{"formula": "Fe0.686Ni0.314 (fcc, ferromagnetic to paramagnetic, second order, hydrostatic, approximate, 298 K)", "source": "measured", "transition pressure [GPa]": 2.4}
{"formula": "Se (to Se-VII, 300 K)", "source": "measured", "transition pressure [GPa]": 14}
{"formula": "Si (cubic Si(I), to beta-tin Si(II), hydrostatic, approximate)", "source": "measured", "transition pressure [GPa]": 12}
{"formula": "USb (Fm-3m, NaCl type, to CsCl type)", "source": "measured", "transition pressure [GPa]": 9}
{"formula": "Ge (beta-tin, to metastable ST12 structure, on slow pressure decrease)", "source": "measured", "transition pressure [GPa]": 7.6}
{"formula": "S (to S-III, 300 K)", "source": "measured", "transition pressure [GPa]": 38}
{"formula": "BaFe1.95Cr0.05As2 (I4/mmm, powder, ThCr2Si2 type, to isostructural collapsed tetragonal, from c/a kink, 298 K)", "source": "measured", "transition pressure [GPa]": 17}
{"formula": "NaClO4 (between phases II and III, 373 K)", "source": "measured", "transition pressure [GPa]": 3.1872}
{"formula": "Si (Fd-3m, Si-I, diamond, to Si-II (β-Sn type))", "source": "measured", "transition pressure [GPa]": 10.3}
{"formula": "La (hR24, to c (cubic close-packed))", "source": "measured", "transition pressure [GPa]": 60}
{"formula": "NH4HSO4 (IV, to V, 460.3 K)", "source": "measured", "transition pressure [GPa]": 0.785}
{"formula": "SiO2 (coesite, to stishovite, 1873 K)", "source": "measured", "transition pressure [GPa]": 10.4}